{"formula": "ZrO2 (monoclinic, undoped, approximate, plateau above 5 N load)", "source": "experimental", "Vickers hardness [GPa]": 6.6}
{"formula": "Si3N4 (ceramic, 0.5 kg load, sintered with alumina and yttria additives, 298 K)", "source": "experimental", "Vickers hardness [GPa]": 18.7}
{"formula": "YBa2Cu3O7 ((001) face, twinned)", "source": "experimental", "Vickers hardness [GPa]": 9.5}
{"formula": "SiC (ceramic, α, sintered)", "source": "experimental", "Vickers hardness [GPa]": 27.5}
{"formula": "ZrB2", "source": "experimental", "Vickers hardness [GPa]": 22.54}
{"formula": "WC (298 K)", "source": "experimental", "Vickers hardness [GPa]": 21}
{"formula": "TiN (ceramic)", "source": "experimental", "Vickers hardness [GPa]": 21}
{"formula": "RbBr (Fm-3m, NaCl structure, 298 K)", "source": "experimental", "Vickers hardness [GPa]": 0.078}
{"formula": "C (diamond)", "source": "experimental", "Vickers hardness [GPa]": 130}
{"formula": "BeO (298 K)", "source": "experimental", "Vickers hardness [GPa]": 10.8}
{"formula": "TiB2 (ceramic, hot-pressed at 1650 C, 94.4% dense, 573 K)", "source": "experimental", "Vickers hardness [GPa]": 13.8}
{"formula": "C (Fd-3m, diamond)", "source": "experimental", "Vickers hardness [GPa]": 115}
{"formula": "BC5 (cubic)", "source": "experimental", "Vickers hardness [GPa]": 71}
{"formula": "ZnS (cubic, multikilogram loads)", "source": "experimental", "Vickers hardness [GPa]": 1.8}
{"formula": "Mg (hcp, Meyer hardness, 1.08 HV, load about 2 N)", "source": "experimental", "Vickers hardness [GPa]": 0.324}
{"formula": "ZnSe (F-43m, sphalerite, approximate value, 600 K)", "source": "experimental", "Vickers hardness [GPa]": 0.5}
{"formula": "TiB2 (ceramic, hot-pressed at 1800 C, 97.8% dense, 298 K)", "source": "experimental", "Vickers hardness [GPa]": 25.3}
{"formula": "YBa2Cu3O7 ((100) face, twinned, (100)/(010) face)", "source": "experimental", "Vickers hardness [GPa]": 9.8}
{"formula": "InAs (F-43m, sphalerite)", "source": "experimental", "Vickers hardness [GPa]": 3.3}
{"formula": "Rh (99.6% pure, vacuum annealed 1.5 h at 1600 C, 673 K)", "source": "experimental", "Vickers hardness [GPa]": 1.01}
{"formula": "Cu3Al2 (polycrystal, δ, 49 N load)", "source": "experimental", "Vickers hardness [GPa]": 6.1}
{"formula": "Fe75B25 (amorphous, 293 K)", "source": "experimental", "Vickers hardness [GPa]": 12.89}
{"formula": "Al2O3 (sapphire)", "source": "experimental", "Vickers hardness [GPa]": 19.3}
{"formula": "SiC ((0001) face, 6H, 0.5 N load, 30 s dwell, 573 K)", "source": "experimental", "Vickers hardness [GPa]": 22.9}